For MgMo6S8, the forbidden gap is zero. $E_g$(Mg2NiH4) = 1.68 eV.